compound	elastic constant C33 (measured) [GPa]
Zr (hexagonal, adiabatic, 298 K)	165
La3Ga5SiO14 (langasite, 298 K)	268
Mg2SiO4 (forsterite, 300 K)	236
FeSO4(H2O)7 (monoclinic, monoclinic, unique axis along z)	38
CdGeAs2 (tetragonal, 298 K)	83
Be (hexagonal)	354
AlN (P63mc, wurtzite)	384
Li2B4O7 (298 K)	55
Mg1.826Fe0.162SiO4 (olivine, 298 K)	232
PbMoO4 (wulfenite, 298 K)	92
Zr (298 K)	165
SiC (hexagonal)	560
SbSI (ferroelectric, constant field, near the Curie point, 291.05 K)	15
Ni0.50Mn0.284Ga0.216 (5M martensite, pseudo-tetragonal)	163
AlN (film, c-axis textured film)	370
In (I4/mmm, body-centered tetragonal, adiabatic, 298 K)	45